Values from experiment

## Mo6S6Br2 (shortest, within Mo6 cluster triangle, for Mo-Mo)
Experimental results
bond length: 2.7 Å

## Bi2Sr2CaCu2O8 (2212, Bi-O(2) bond, for Bi-O)
Experimental results
bond length: 2.2 Å

## V2O3 (C2/c, monoclinic, shortest V-V, across shared octahedral face, antiferromagnetic insulating phase, for V-V, 125 K)
Experimental results
bond length: 2.8 Å

## YBa2Cu3O7 (orthorhombic, Cu(2)-O(2) bond, for Cu-O)
Experimental results
bond length: 1.9 Å

## Ca (Fm-3m, cubic closest packed (A1), for Ca-Ca)
Experimental results
bond length: 3.9 Å

## NiF2 (P42/mnm, rutile, for Ni-F)
Experimental results
bond length: 2 Å

## Pr2Hf3(MoO4)9 (average, second Mo-O polyhedron, for Mo-O)
Experimental results
bond length: 1.8 Å

## Al2BeO4 (Pnma, olivine type, T-O(3) bond of tetrahedron, for Be-O)
Experimental results
bond length: 1.6 Å

## KTaO3 (for Ta-O)
Experimental results
bond length: 2 Å

## CrSi2 (P6222, CrSi2 type, for Si-Si)
Experimental results
bond length: 2.5 Å

## PdF2 (four shorter bonds of distorted octahedron, for Pd-F)
Experimental results
bond length: 2.2 Å

## Zr2Al3 (Fdd2, orthorhombic, shortest of this pair, for Zr-Zr)
Experimental results
bond length: 3.4 Å

## Fe2SiO4 (Fd-3m, spinel, for Fe-O, 965 K)
Experimental results
bond length: 2.2 Å

## Ga0.49In0.51P (film, ordered, grown at 600 C, for Ga-P)
Experimental results
bond length: 2.4 Å

## Rb2KFeF6 (Fm-3m, elpasolite, for Fe-F)
Experimental results
bond length: 1.9 Å

## Eu1.91Ce0.09Cu0.99Ni0.01O4 (I4/mmm, ceramic, T' structure, for Cu-O)
Experimental results
bond length: 2 Å

## (NH3)2BH2Cl (orthorhombic, shorter of two B-N distances, for B-N)
Experimental results
bond length: 1.6 Å

## MgSiO3 (clinopyroxene, mean over M1 octahedral site, for Mg-O)
Experimental results
bond length: 2.1 Å

## La2Se3 (I-43d, Th3P4 type, for La-Se)
Experimental results
bond length: 3.1 Å

## Cu1.5Mo6Se8 (R-3, rhombohedral, shortest intracluster distance, within Mo3 triangle, for Mo-Mo)
Experimental results
bond length: 2.7 Å

## Mo3Ga (Pm-3n, A15, for Mo-Mo)
Experimental results
bond length: 2.5 Å

## BiTe (for Bi-Bi)
Experimental results
bond length: 3.3 Å

## Na2TiGeO5 (P4/nmm, for Ge-O)
Experimental results
bond length: 1.7 Å

## Be2SiO4 (phenacite, mean over SiO4 tetrahedron, for Si-O)
Experimental results
bond length: 1.6 Å